Experimental results

| compound | unit cell, measured |
|---|---|
| Mg3B7O13Cl (β-boracite, cubic, phase stable above 265 C) | a = 12.1 Å |
| CaPtAs (I41md) | a = 4.183 Å, c = 43.711 Å |
| CaO (Fm-3m, room temperature or extrapolated to static limit) | a = 4.79 Å |
| ZrS3 (ZrSe3 type, possibly slightly S-deficient, 298 K) | a = 5.123 Å, b = 3.627 Å, c = 8.986 Å |
| Ca5Si2O7(CO3)2 (tilleyite) | a = 15.108 Å, b = 10.241 Å, c = 7.579 Å |
| Ce8CoGa3 (Pr8CoGa3 type) | a = 10.663 Å, c = 6.913 Å |
| TmInAu (P-62m, powder, Fe2P type) | a = 7.66 Å, c = 3.83 Å |
| Pb(OH)Cl (laurionite) | a = 4.05 Å, b = 9.7 Å, c = 7.1 Å |
| K2UO4 (I4/mmm, α) | a = 4.335 Å, c = 13.13 Å |
| La0.7Ca0.1MnO3 (orthorhombic perovskite, 298 K) | a = 5.502 Å, b = 5.519 Å, c = 7.782 Å |
| Mo2C (fcc, 30-35 at.% C, made from Mo with CO and H2) | a = 4.14 Å |
| H3.5Cs4.5Al8Si88O192 (Im-3m, powder, zeolite ZK-5, deuterated, sample DZK650) | a = 18.44 Å |
| (NO)3Pr2(NO3)9 (P4132) | a = 13.515 Å |
| La12Pd93.09B31.75 | a = 11.757 Å, b = 10.576 Å, c = 16.066 Å |
| PbS (Fm-3m, rock-salt, 298 K) | a = 5.91 Å |
| Mn (α (bcc)) | a = 8.913 Å |